Experimental results

By experiment, one obtains for GaAs (F-43m, zincblende, direct, at low temperature) a band gap of 1.5 eV.
Measurements on C (diamond, pure bulk) yield a band gap of 5.4 eV.